Measured properties

Al(PO3)3 (P63cm, powder, E-form (cyclononaphosphate)) by measurement -> unit cell a = 10.94 Å, c = 9.192 Å
ThRu (CrB type) by measurement -> unit cell a = 3.878 Å, b = 11.29 Å, c = 4.071 Å
K5Sb5P2O20 by measurement -> unit cell a = 23.443 Å, b = 18.452 Å, c = 7.149 Å
CaZrO3 (ceramic, orthorhombic, 1 mol% SiO2 added) by measurement -> unit cell a = 5.59 Å, b = 5.762 Å, c = 8.015 Å
Sn4Pb4FeSb2S15 (incaite, pseudo-tetragonal layer of misfit structure) by measurement -> unit cell a = 86.23 Å, b = 5.79 Å, c = 34.98 Å
AmO2 (Fm-3m, fluorite, 298 K) by measurement -> unit cell a = 5.38 Å
U(UO2)3(PO4)2(OH)6(H2O)2 (metavanmeersscheite) by measurement -> unit cell a = 34.18 Å, b = 33.88 Å, c = 14.074 Å
Hg0.85S0.15Ba2CuO4.3 (P4/mmm, powder, Hg-1201 type, nominal x=0.15, as prepared, extra interstitial oxygen not counted in formula) by measurement -> unit cell a = 3.899 Å
AlPS4 (AlPS4 type, orthorhombic) by measurement -> unit cell a = 5.61 Å, b = 5.67 Å, c = 9.05 Å
Fe3O4 (Fd-3m, spinel, synthetic) by measurement -> unit cell a = 8.391 Å
LuGaZn8O11 (P63/mmc, (1,8)-type) by measurement -> unit cell a = 3.301 Å, c = 53.17 Å
(Bi(Bi2S3)9I3)0.667 (powder, hexagonal) by measurement -> unit cell a = 15.66 Å, c = 4.02 Å
Mn3(AsO4)(OH)4 (flinkite) by measurement -> unit cell a = 9.55 Å, b = 13.11 Å, c = 5.25 Å
Fe5Si3 (P63/mcm, xifengite) by measurement -> unit cell a = 6.757 Å
ScMn2 (P63/mmc, MgZn2 type (C14)) by measurement -> unit cell a = 5.033 Å, c = 8.278 Å
Ca3Al2Ge3O12 (Ia-3d, powder, garnet) by measurement -> unit cell a = 12.111 Å